Values from experiment

Experiments find that Si (Fd-3m, diamond, 400 K) has a thermal conductivity of 105.1 W/(m K).
Experiment gives BeO (ceramic, typical value) a thermal conductivity of 250 W/(m K).